Reported measurements

HAlO2 (diaspore) | measured | unit cell a = 4.41 Å, b = 9.41 Å, c = 2.85 Å
SmCdIn (P63/mmc, CaIn2 type) | measured | unit cell a = 4.86 Å, c = 7.34 Å
Rh2ZnO4 (Fd-3m, spinel) | measured | unit cell a = 8.54 Å
Sr (P63/mmc, hcp, 688 K) | measured | unit cell a = 4.33 Å, c = 7.05 Å
Li0.75FePO4 (powder, olivine-type, Pmnb setting; Li content inferred from Vegard's law, 298 K) | measured | unit cell a = 5.95 Å, b = 10.2 Å, c = 4.73 Å
TbTiO3 (orthorhombic perovskite) | measured | unit cell a = 5.39 Å, b = 5.65 Å, c = 7.68 Å
(NH4)2TeCl6 (Fm-3m, K2PtCl6 type) | measured | unit cell a = 10.18 Å
CuInSe2 (I-42d, chalcopyrite) | measured | unit cell a = 5.78 Å, c = 11.62 Å
CaV4O10(H2O)5 (melanovanadite) | measured | unit cell a = 6.36 Å, b = 18.09 Å, c = 6.28 Å
Na0.6Sr0.2Zr2(PO4)3 (R-3c, ceramic) | measured | unit cell a = 8.79 Å, c = 23 Å
NiS (R3m, B13 millerite) | measured | unit cell a = 9.59 Å, c = 3.15 Å
Mg14Nd2Y (β, precipitate in aged Mg alloy) | measured | unit cell a = 22.3 Å
Pa (tetragonal) | measured | unit cell a = 3.93 Å
TmCrO3 (orthorhombic) | measured | unit cell a = 5.21 Å
LaOF (R-3m, β) | measured | unit cell a = 4.05 Å, c = 20.21 Å
Ti3AlC2 (powder, MAX phase) | measured | unit cell c = 18.6 Å
La9Mg0.5Si6O26 (P63, powder, apatite) | measured | unit cell a = 9.69 Å, c = 7.14 Å
Ba(N3)2 (monoclinic) | measured | unit cell a = 9.63 Å, b = 4.41 Å, c = 5.43 Å
RhPO4 (powder, orthorhombic) | measured | unit cell a = 10.39 Å, b = 13.09 Å, c = 6.39 Å
Ni1.32Mo6S8 | measured | unit cell a = 9.48 Å, c = 10.21 Å
K4Na4Al8Si8O32(H2O)10 (powder, amicite) | measured | unit cell a = 10.24 Å
CeNi12B6 (298 K) | measured | unit cell b = 7.39 Å
RbGdSiS4 (orthorhombic) | measured | unit cell a = 6.38 Å, b = 6.62 Å, c = 16.98 Å
CaB3O5(OH) (fabianite) | measured | unit cell a = 6.59 Å, b = 10.49 Å, c = 6.37 Å
NdMn2Ge1.6Si0.4 (powder, 105 K) | measured | unit cell a = 4.07 Å, c = 10.8 Å
NaTiSi2O6 (triclinic, 100 K) | measured | unit cell a = 6.63 Å, b = 8.83 Å, c = 5.29 Å
Al63.6Cu24.5Fe11.9 (pentagonal quasicrystal, period along the fivefold axis, annealed at 710 C) | measured | unit cell c = 52.31 Å
Ca2Mg5Si8O22(OH)2 (tremolite) | measured | unit cell a = 9.83 Å, b = 18.05 Å, c = 5.27 Å
ThIr5 (P6/mmm, CaZn5 type) | measured | unit cell a = 5.32 Å, c = 4.29 Å
NaBiSe2 (LiFeO2 structure) | measured | unit cell a = 5.85 Å
K3YSi3O8(OH)2 | measured | unit cell a = 13.53 Å, b = 13.17 Å, c = 5.87 Å
CuLu3.33Pb1.5Se7 (monoclinic) | measured | unit cell a = 13.4 Å, b = 4.03 Å, c = 12.47 Å